Values from experiment

According to lab measurements, Ni (298 K) has a resistivity of 7.1 μΩ cm.
In the laboratory, Ti (P63/mmc, A3, 273 K) shows a resistivity of 43.5 μΩ cm.
According to lab measurements, Fe (α, 293 K) has a resistivity of 10.1 μΩ cm.
According to lab measurements, Au0.98Zn0.02 (ordered solid solution) has a resistivity of 3.98 μΩ cm.
According to lab measurements, Ru (ideal, residual resistivity subtracted, 80 K) has a resistivity of 0.64 μΩ cm.
According to lab measurements, Cu0.935Ni0.065 (solid solution, 6 wt% Ni) has a resistivity of 10 μΩ cm.
In the laboratory, ZnCu (298 K) shows a resistivity of 6 μΩ cm.
According to lab measurements, Ag (commercial fine silver wire) has a resistivity of 1.59 μΩ cm.
In the laboratory, Pu (ε, 823 K) shows a resistivity of 114 μΩ cm.
In the laboratory, Am (293 K) shows a resistivity of 68.03 μΩ cm.
According to lab measurements, AuCu3 (atomically disordered) has a resistivity of 12 μΩ cm.
In the laboratory, C (P63/mmc, graphite, very-high-quality natural crystals; synthetic graphite far higher, along c, 300 K) shows a resistivity of 5000 μΩ cm.
According to lab measurements, LiC6 (conductivity, first-stage graphite intercalation compound, along c) has a resistivity of 55.6 μΩ cm.
According to lab measurements, Ta (800 K) has a resistivity of 35.9 μΩ cm.
In the laboratory, Sn (drawn, 373 K) shows a resistivity of 15.3 μΩ cm.
According to lab measurements, NbC0.42 (hexagonal, 293 K) has a resistivity of 162 μΩ cm.
In the laboratory, Ni shows a resistivity of 6.02 μΩ cm.
In the laboratory, Dy (ideal, residual resistivity subtracted, 250 K) shows a resistivity of 85 μΩ cm.
According to lab measurements, Be (total resistivity, 99.9+% pure, along c, 600 K) has a resistivity of 16 μΩ cm.
In the laboratory, Rb (Im-3m, bcc, 293 K) shows a resistivity of 12.84 μΩ cm.
According to lab measurements, Pt (600 K) has a resistivity of 21.85 μΩ cm.
In the laboratory, Pt0.7472Ir0.2528 shows a resistivity of 33 μΩ cm.
According to lab measurements, Re (along c, 275 K) has a resistivity of 13 μΩ cm.
According to lab measurements, Ir (fcc, 273 K) has a resistivity of 4.78 μΩ cm.
According to lab measurements, W has a resistivity of 5.653 μΩ cm.
According to lab measurements, Al (conductivity, annealed, 298 K) has a resistivity of 2.828 μΩ cm.
In the laboratory, Pt (conductivity, rounded to integer) shows a resistivity of 10 μΩ cm.
In the laboratory, Zr0.65Mo0.35 (amorphous, film) shows a resistivity of 145 μΩ cm.
In the laboratory, W (573.2 K) shows a resistivity of 12.3 μΩ cm.
In the laboratory, Fe (195 K) shows a resistivity of 4.9 μΩ cm.
According to lab measurements, Mo (bcc, 273 K) has a resistivity of 5.2 μΩ cm.
In the laboratory, CrB (300 K) shows a resistivity of 45.5 μΩ cm.